Measured properties

## Cs2ZnSn3S8 (β, cubic)
Experimental results
band gap: 2.53 eV

## Se0.046Te0.954 (trigonal)
Experimental results
band gap: 0.36 eV

## Cu3SbSe4 (reported gaps scatter widely, probably defects, absorption, 300 K)
Experimental results
band gap: 0.31 eV

## GaAs (near 0 K, 0 K)
Experimental results
band gap: 1.52 eV

## CdSe (P63mc, wurtzite, direct, centre of gravity of split valence bands)
Experimental results
band gap: 1.84 eV

## SiC (P63mc, 2H, excitonic gap, Eg minus exciton binding energy, 2 K)
Experimental results
band gap: 3.33 eV

## Ta2O5 (orthorhombic)
Experimental results
band gap: 4.1 eV

## GaN (F-43m, film, zincblende, direct, grown on MgO, 298 K)
Experimental results
band gap: 3.3 eV

## CdS
Experimental results
band gap: 2.56 eV

## SiC (P63mc, 4H, indirect, 4.2 K)
Experimental results
band gap: 3.31 eV

## CdO (9.1e+18 carriers per cm³, indirect, degenerate n-type, photocurrent quantum efficiency)
Experimental results
band gap: 0.98 eV

## Be0.68Zn0.32O (P63mc, film, wurtzite)
Experimental results
band gap: 5.45 eV

## In2Te3 (high-temperature, zincblende, 298 K)
Experimental results
band gap: 1.04 eV

## SnO2 (P42/mnm, rutile)
Experimental results
band gap: 3.8 eV

## (Cs6Br)2Cs5Ga15Ge9Se48 (tetragonal)
Experimental results
band gap: 2.75 eV

## Ga0.5In0.5P (300 K)
Experimental results
band gap: 1.92 eV

## In2Te3 (β, 298 K)
Experimental results
band gap: 1.0 eV

## ZnS (P63mc, wurtzite, 0 K)
Experimental results
band gap: 3.91 eV

## Cs3Sb2Cl9 (α)
Experimental results
band gap: 3.0 eV

## ZnSnSb2 (sphalerite, 298 K)
Experimental results
band gap: 0.4 eV

## In0.76Ga0.24As0.55P0.45
Experimental results
band gap: 0.95 eV

## TiO2 (I41/amd, anatase)
Experimental results
band gap: 3.25 eV

## InP (F-43m, zincblende, 77 K)
Experimental results
band gap: 1.41 eV

## CdSe (P63mc, wurtzite, low temperature, transmission and reflectivity)
Experimental results
band gap: 1.84 eV